Measurements on Ir (at 619.9 nm) yield an extinction coefficient of 4.57.

By experiment, one obtains for In0.44Sn0.03O0.53 (amorphous, film, at 422 nm, 200 nm film, UV-assisted PLD) an extinction coefficient of 0.018.

Measurements on NiSi (film, at 619.9 nm, polycrystalline film) yield an extinction coefficient of 2.763.

Measurements on NbSi2 (P6222, at 206.6 nm, C40, along c) yield an extinction coefficient of 2.693.

Measurements on Cu (film, at 600 nm) yield an extinction coefficient of 2.98.

By experiment, one obtains for Co (at 1500 nm) an extinction coefficient of 6.73.

Measurements on Al (film, at 650 nm, vacuum-evaporated, 1961 high-purity film) yield an extinction coefficient of 7.11.

Measurements on Ag (at 548.23 nm) yield an extinction coefficient of 3.586.

Measurements on Rh (at 1500 nm, bulk) yield an extinction coefficient of 8.52.

Measurements on Cu (film, at 284 nm) yield an extinction coefficient of 1.638.

Measurements on Ge (at 193 nm) yield an extinction coefficient of 2.09.

Measurements on Ge (at 400 nm, 298 K) yield an extinction coefficient of 2.215.

By experiment, one obtains for SiO2 (amorphous, at 124 nm) an extinction coefficient of 0.323.

Measurements on VO2 (P42/mnm, film, at 1500 nm, rutile, metallic phase, CVD at 550 °C, 0.6 L/min O2, 338 K) yield an extinction coefficient of 1.953.

By experiment, one obtains for Cu (film, at 633 nm) an extinction coefficient of 3.4.

Measurements on Ni2Si (film, at 12398 nm, polycrystalline film) yield an extinction coefficient of 17.554.

By experiment, one obtains for Au ((110) face, at 476.8 nm, electropolished) an extinction coefficient of 1.54.

By experiment, one obtains for Fe2O3 (R-3c, at 589 nm, hematite, in the basal plane) an extinction coefficient of 0.42.

By experiment, one obtains for Se (amorphous, film, at 600 nm) an extinction coefficient of 0.061.

By experiment, one obtains for Au (film, at 582 nm) an extinction coefficient of 2.863.

By experiment, one obtains for Pt (at 1500 nm) an extinction coefficient of 7.73.

By experiment, one obtains for Ti (at 10600 nm, 298 K) an extinction coefficient of 19.4.

By experiment, one obtains for Sb2S3 (at 800 nm, crystalline state) an extinction coefficient of 0.008.

Measurements on InP (at 221.4 nm, 245 K) yield an extinction coefficient of 2.3754.